Laboratory data

Tl0.5TaSe2 (powder, possible hexagonal cell) by measurement -> unit cell a = 3.46 Å, c = 8.36 Å
Mg5Ba(PO4)4(H2O)8 (rimkorolgite) by measurement -> unit cell a = 12.829 Å, b = 8.335 Å, c = 18.312 Å
Ni50.3Mn26.9Ga22.8 (Fm-3m, polycrystal, L21 austenite, as-spun fibre, 298 K) by measurement -> unit cell a = 5.83 Å
Pb4(S2O3)O2(OH)2 (sidpietersite, triclinic) by measurement -> unit cell b = 6.502 Å
Eu2Ge2Se5 (powder, monoclinic) by measurement -> unit cell a = 8.421 Å, b = 12.235 Å, c = 9.127 Å
Ca4Al2Fe2O10 (orthorhombic) by measurement -> unit cell b = 14.42 Å
NbI5 (monoclinic) by measurement -> unit cell a = 10.58 Å, b = 6.58 Å, c = 13.88 Å
La0.20Ce0.31Pr0.30Sm0.09Gd0.10OBiS2 by measurement -> unit cell c = 13.61 Å
KMg3AlSi3O10(OH)2 (powder, phlogopite) by measurement -> unit cell a = 5.318 Å, b = 9.205 Å, c = 10.315 Å
Dy (γ, orthorhombic, phase stable below 86 K) by measurement -> unit cell a = 3.595 Å, b = 6.184 Å, c = 5.678 Å
BiFeO3 (R3c, powder, rhombohedral R3c) by measurement -> unit cell a = 5.58 Å, c = 13.874 Å
CaF2 (host lattice for dilute Eu2+ doping) by measurement -> unit cell a = 5.46 Å
K2PbFe(NO2)6 (J2_1 or related type, cubic) by measurement -> unit cell a = 10.33 Å
BaTiSi3O9 (P-6c2, benitoite) by measurement -> unit cell a = 6.61 Å, c = 9.73 Å
PmOF (P4/nmm, γ, tetragonal) by measurement -> unit cell a = 3.98 Å, c = 5.58 Å
MgAl2O4 (cubic) by measurement -> unit cell a = 8.085 Å
SnP (I4mm, powder, GeP type, tetragonal, high-pressure phase quenched to ambient) by measurement -> unit cell a = 3.831 Å, c = 5.963 Å
NdOOH (monoclinic) by measurement -> unit cell a = 6.242 Å, b = 3.809 Å, c = 4.391 Å
Ba10(AsO4)6Cl2 (apatite) by measurement -> unit cell a = 10.54 Å, c = 7.73 Å
Mg0.7Cd0.3Fe2O4 (Fd-3m, ceramic, spinel, sintered at 910 C with 2.5 wt% Bi2O3, minor Bi24Fe2O39 second phase, 303 K) by measurement -> unit cell a = 8.505 Å
Na0.44MnO2 (orthorhombic) by measurement -> unit cell a = 9.078 Å, b = 26.44 Å, c = 2.827 Å
KTb(CrO4)2 by measurement -> unit cell a = 13.804 Å, b = 5.735 Å, c = 9.029 Å
Mn (beta-Mn (A13)) by measurement -> unit cell a = 6.3 Å
Ca9In(PO4)7 (trigonal, high-temperature modification, 973 K) by measurement -> unit cell a = 10.461 Å, c = 37.874 Å